Laboratory data

According to lab measurements, Na2ZrSiO5 (298 K) has a standard entropy of 44 cal/(mol K).

According to lab measurements, Zn2TiO4 (spinel, 298 K) has a standard entropy of 35 cal/(mol K).

According to lab measurements, Rb (body-centered cubic) has a standard entropy of 18 cal/(mol K).

According to lab measurements, KAlSi2O6 (leucite, 298 K) has a standard entropy of 44 cal/(mol K).

In the laboratory, Fe5Si3 (298 K) shows a standard entropy of 50 cal/(mol K).

According to lab measurements, FeSi2 (298 K) has a standard entropy of 13 cal/(mol K).

According to lab measurements, CoO (cubic, 298 K) has a standard entropy of 13 cal/(mol K).

According to lab measurements, BeO (298 K) has a standard entropy of 3.4 cal/(mol K).

According to lab measurements, TlI (298 K) has a standard entropy of 29 cal/(mol K).

In the laboratory, FeWO4 (ferberite, monoclinic, 298 K) shows a standard entropy of 32 cal/(mol K).

In the laboratory, SiO2 (low-temperature solid phase, 298 K) shows a standard entropy of 10 cal/(mol K).